Reported measurements

C8FeCl3 (conductivity, stage 1, along c, 300 K) was studied experimentally, and its resistivity equals 100000 μΩ cm. Ni80Fe20 (300 K) was studied experimentally, and its resistivity equals 15 μΩ cm. As measured, W0.75Re0.25 (polycrystal, 0.5 mm wire, 293 K) is found to have a resistivity of 27.9 μΩ cm. Zn (residual resistivity subtracted, 295 K) was studied experimentally, and its resistivity equals 5.9 μΩ cm.